Reported measurements

Measurements on VN0.80 yield a Seebeck coefficient of 1.5 μV/K.

Measurements on Sb (film, thin film) yield a Seebeck coefficient of 35 μV/K.

Measurements on Si (film, n-type LPCVD polysilicon, P dopant density 1e19 cm-3, resistivity about 300 mohm cm, 300 K) yield a Seebeck coefficient of -525 μV/K.

By experiment, one obtains for NbN a Seebeck coefficient of -2.24 μV/K.

Measurements on InAs0.95P0.05 (polycrystal, n-type, carriers 5e16 to 5e17 per cm3, 773 K) yield a Seebeck coefficient of -210 μV/K.

By experiment, one obtains for Eu (500 K) a Seebeck coefficient of 46 μV/K.

By experiment, one obtains for NbGe2 a Seebeck coefficient of 12 μV/K.

Measurements on TiC0.5 (298 K) yield a Seebeck coefficient of 1 μV/K.

Measurements on Au (273 K) yield a Seebeck coefficient of 1.74 μV/K.

Measurements on Zn (in the basal plane, 273 K) yield a Seebeck coefficient of 2.3 μV/K.

By experiment, one obtains for Ge0.3Si0.7 (p-type, 1.8e20 cm-3 B, 973 K) a Seebeck coefficient of 244 μV/K.

Measurements on Sc (older Pb reference scale, 273 K) yield a Seebeck coefficient of -16.2 μV/K.